Values from experiment

compound	resistivity (lab-measured) [μΩ cm]
Mg (P63/mmc, hcp, 295 K)	4.29
Ti0.1Zr0.4Nb0.5 (normal state, cold-worked and annealed at 700 C, 77 K)	42
Be (total resistivity, 99.9+% pure, along c, 1200 K)	43.3
Fe (conductivity, ideal phonon-limited part, 300 K)	9.8
Cu (very pure natural crystal, 273.15 K)	1.56
Ir (273 K)	4.76
Tm (hexagonal, 298 K)	67.6
Al84Mn16 (icosahedral, rapidly quenched, 298 K)	170
Al (298 K)	2.677
Au (ideally pure element, intrinsic part, 150 K)	1.04
ZrC (293 K)	62
C (graphite, conductivity, in the basal plane, 298 K)	33.3